Ge (maximum, for Pt) by measurement -> solid solubility 2e+14 per cm³
Si (for P, 1073 K) by measurement -> solid solubility 3e+20 per cm³
Si (for Au, 1573 K) by measurement -> solid solubility 1e+17 per cm³
CdTe (Cd pressure 50 Pa, approximate, for Au, 1073 K) by measurement -> solid solubility 2e+19 per cm³
InAs (co-doping, Zn/Se = 3:1, for Zn + Se, 973 K) by measurement -> solid solubility 1.9e+20 per cm³
Si (doped with 8e13 cm-3 P, for Mn, 1127 K) by measurement -> solid solubility 8.9e+12 per cm³
InAs (for S, 1173 K) by measurement -> solid solubility 7.2e+20 per cm³
Ge (maximum, for P) by measurement -> solid solubility 2e+20 per cm³
Si (for Sb, 1598 K) by measurement -> solid solubility 7e+19 per cm³
SiC (maximum, doped during sublimation growth, for Au) by measurement -> solid solubility 4.9e+16 per cm³
InP (film, electrically active Fe, saturated during MOCVD growth, for Fe, 923 K) by measurement -> solid solubility 7e+16 per cm³
Si (for Sb, 1573 K) by measurement -> solid solubility 5.3e+19 per cm³
Si (maximum equilibrium, for As) by measurement -> solid solubility 1.5e+21 per cm³
SiC (solubility limit, for Li) by measurement -> solid solubility 1.2e+18 per cm³
As2Se3 (amorphous, approximate, erfc profile extrapolated to surface, for Cu, 414.8 K) by measurement -> solid solubility 4e+19 per cm³
Si (electrically active Pt, from fit to measured diffusion profiles extrapolated to surface, for Pt, 973 K) by measurement -> solid solubility 1.9e+14 per cm³
InAs (Zn and Se together, Zn/Se = 1:1, for Zn+Se, 1173 K) by measurement -> solid solubility 1.9e+21 per cm³
Si (maximum, for Mn) by measurement -> solid solubility 4e+16 per cm³
Si (maximum, for Pd, 1473 K) by measurement -> solid solubility 2.9e+16 per cm³
Ge (maximum, for Ni, 1163 K) by measurement -> solid solubility 8e+15 per cm³
Si (for B, 1683 K) by measurement -> solid solubility 8e+20 per cm³
Ge (maximum, for In) by measurement -> solid solubility 3.9e+18 per cm³
Si (for Sn, 1373 K) by measurement -> solid solubility 6e+19 per cm³
Si (maximum, for O) by measurement -> solid solubility 2.7e+18 per cm³